Reported measurements

compound	pressure derivative of the bulk modulus (experimental)
Mg0.60Fe0.40O (polycrystal, approximate value)	6.2
(NH3)K3C60 (powder, orthorhombic, single fit across Fmmm and high-pressure Fddd data to 3.9 GPa, 298 K)	13
BaS (powder, B2, isothermal, high-pressure phase, extrapolated to zero pressure)	7.8
PbO (massicot)	18
Fe2.20Mg0.66Ca0.12Mn0.09Al1.96Si3O12 (Ia-3d, garnet, adiabatic modulus)	5.43
GaP (F-43m, zincblende)	4.5
BP (F-43m, zincblende)	4.3
CaF2 (fluorite, isothermal, 295.5 K)	6.172
RbF (Fm-3m, NaCl structure, adiabatic, dB_S/dP, 298 K)	5.57
Hg (solid)	6.4
HfO2 (Pnma, PbCl2 type)	2.6
NaI (Fm-3m, NaCl structure, Murnaghan fit to 45 kbar)	4.15
Fe3C (powder, 300 K)	4.8
Na (isothermal)	4.13
LiF	5.2
LaAs	2.5
Fe (Im-3m, α (bcc))	5.2
Ba8Si46 (Pm-3n, Type I clathrate)	8
Mg1.7Fe0.22H0.15SiO4 (Fd-3m, ringwoodite, hydrous, 0.93 wt% H2O, compressed to 11.2 GPa)	7.9
MgSiO3 (perovskite, adiabatic modulus, at about the Debye temperature)	3.9
RbCl (8-coordinate, high-pressure phase)	5.2
Mn (α)	5
Ge (Fd-3m, diamond)	4.51
KCl (adiabatic, from low-pressure elastic constants)	5.37
Pb (adiabatic modulus, isothermal pressure derivative, 298 K)	5.53
Ta (isothermal, Birch-Murnaghan fit to shock-derived isotherm with bulk modulus fixed at ultrasonic value, 293 K)	3.6
Na2CsC60 (powder, monoclinic polymer, Murnaghan fit, high-pressure phase extrapolated to zero pressure, 298 K)	11
LiF (Fm-3m, NaCl structure, adiabatic, dB_S/dP, 298 K)	5.21
CaSiO3	4.1
MgSiO3 (R-3, ilmenite, 300 K)	5.6
SiO2 (amorphous, fused silica, 298 K)	-5.3
Cr2N	2